Laboratory data

Experiments find that Ga (Cmce, alpha) has a Debye temperature of 52 °C.